[experimental] Cr: Néel temperature = 308 K
[experimental] TmFeO3: Néel temperature = 632 K
[experimental] Rb2FeF5 (three-dimensional ordering of chain compound): Néel temperature = 9.3 K
[experimental] FeF3 (hexagonal tungsten bronze): Néel temperature = 97 K
[experimental] BiCoO3 (C-type): Néel temperature = 470 K
[experimental] CeB6 (CsCl-type cubic, zero field): Néel temperature = 2.4 K
[experimental] HoFeO3 (orthorhombic, Fe sublattice ordering, hydrothermal sample): Néel temperature = 641 K
[experimental] CuF2(H2O)2 (approximate): Néel temperature = 11 K